Laboratory data

By experiment, one obtains for Al(OH)3 (gibbsite, 2p, for Al) a core-level binding energy of 74 eV. By experiment, one obtains for Ti2O3 (Ti 2p3/2, for Ti) a core-level binding energy of 457.1 eV. Measurements on CaCO3 (2p3/2, C1s at 285.0 eV, for Ca) yield a core-level binding energy of 347 eV. Measurements on ZnO (3p3/2, for Zn) yield a core-level binding energy of 89 eV. Measurements on Ta2O5 (film, O 1s, film surface, for O) yield a core-level binding energy of 530.9 eV. By experiment, one obtains for W (5s1/2, for W) a core-level binding energy of 77 eV. Measurements on H0.5(Li(H2O)4)2.5(Ni(H2O)4)0.5Ce(H2O)3(CeMo12O42)(H2O)3 (3d, Ce4+, higher-energy peak, for Ce) yield a core-level binding energy of 905.5 eV. By experiment, one obtains for LiF (film, 1s, component of mixed surface layer on Li, LiFSI electrolyte, for F) a core-level binding energy of 685.1 eV.